| composition | core-level binding energy [eV], experimental |
|---|---|
| YPt5Al2 (anti-ZrNi2Al5 type, Pt 4f7/2, for Pt) | 70.9 |
| WO3 (O 1s, referenced to adventitious C 1s at 284.6 eV, for O) | 530.2 |